Laboratory data

| compound | refractive index, measured |
|---|---|
| Cu (film, at 550 nm) | 0.95 |
| PbWO4 (I41/a, at 600 nm, scheelite, higher of two principal indices) | 2.24 |
| FeAsO4(H2O)2 (at 589 nm, scorodite) | 1.78 |
| Cd3Al2(GeO4)3 (at 589 nm) | 1.908 |
| TmFeO3 (at 745800 nm, orthoferrite, at 402 GHz, along c, 300 K) | 5.27 |
| Al2O3 (at 630 nm, α) | 1.76 |
| Ca4Mn6Si4O16(OH)8(H2O)18 (at 589 nm, kittatinnyite, in the basal plane) | 1.727 |
| CsPr(SO4)2(H2O)4 (P21/c, at 435 nm, greatest principal value) | 1.56 |